{"formula": "Dy2Tc2O7 (Fd-3m, pyrochlore)", "source": "lab-measured", "unit cell": "a = 10.25 Å"}
{"formula": "Ti0.958Mo0.042 (α″ martensite (orthorhombic))", "source": "lab-measured", "unit cell": "a = 2.99 Å, c = 4.64 Å"}
{"formula": "Pb3O4 (tetragonal)", "source": "lab-measured", "unit cell": "a = 8.81 Å, c = 6.56 Å"}
{"formula": "NbN0.9O0.1 (Fm-3m, powder, δ, B1 (NaCl))", "source": "lab-measured", "unit cell": "a = 4.35 Å"}